Reported measurements

composition, source, hardness [kgf/mm²]
"InSb (F-43m, zincblende)", lab-measured, 230
"GaSb (F-43m, zincblende)", lab-measured, 450
"AlAs (F-43m, zincblende)", lab-measured, 505
SiO2 (quartz), lab-measured, 800